Reported measurements

## Ge (298.15 K)
Experimental results
heat capacity: 5.58 cal/(mol K)

## B (amorphous, 298 K)
Experimental results
heat capacity: 2.858 cal/(mol K)